Reported measurements

When Ta20Nb20Hf20Mo20Ti20 (Im-3m, bcc, arc-melted, nominal composition) is measured, the superconducting temperature is 3.42 K.
Researchers measured Y0.9Pr0.1Ba2Cu3O6.64 (ceramic, orthorhombic, onset) and found that its superconducting temperature is 82.8 K.